TbCrO3 by measurement -> magnetic order antiferromagnetic
Fe3Si (crystallographically ordered) by measurement -> magnetic order ferromagnetic
NiCl2 (metamagnetic, in weak fields) by measurement -> magnetic order antiferromagnetic
EuFe2As2 (Eu sublattice ordering) by measurement -> magnetic order antiferromagnetic
LaTiO3 (Pnma, powder, GdFeO3 type, canted, with net ferromagnetic moment) by measurement -> magnetic order antiferromagnetic
Mn3NiN (Pm-3m, cubic) by measurement -> magnetic order antiferromagnetic
Cr2S3 (hexagonal, spiral) by measurement -> magnetic order antiferromagnetic
Fe2O3 (R-3c, α (hematite, corundum type), below about -23 C; weakly ferromagnetic by canting above) by measurement -> magnetic order antiferromagnetic
RhNiMnSn (Fm-3m, L2_1 Heusler) by measurement -> magnetic order ferromagnetic
Ga0.947Mn0.053As (film) by measurement -> magnetic order ferromagnetic
PbCrO3 (Pm-3m, cubic perovskite, G-type) by measurement -> magnetic order antiferromagnetic
LiUN2 (R-3m, α-NaFeO2 type) by measurement -> magnetic order antiferromagnetic
SrMnO3 (G-type ordering, insulator) by measurement -> magnetic order antiferromagnetic
CeZn (CsCl type) by measurement -> magnetic order antiferromagnetic
DyCo2Ge2 by measurement -> magnetic order antiferromagnetic
Sr14MnSb11 (Ca14AlSb11 type) by measurement -> magnetic order ferromagnetic
Mn3In by measurement -> magnetic order ferrimagnetic
Pr0.5Ca0.5MnO3 (perovskite, zero field, 1.4 K) by measurement -> magnetic order antiferromagnetic
HoTiO3 (perovskite, at low temperature; ferromagnetic below Curie temperature) by measurement -> magnetic order ferrimagnetic
Cr3SeTe3 by measurement -> magnetic order ferromagnetic
Ba2LiOsO6 (double perovskite) by measurement -> magnetic order antiferromagnetic
FePt (ordered f.c. tetragonal, c/a < 1) by measurement -> magnetic order ferromagnetic
Mg0.2Co0.2Ni0.2Cu0.2Zn0.2O (Fm-3m, rock-salt) by measurement -> magnetic order antiferromagnetic
YCo3FeB by measurement -> magnetic order ferromagnetic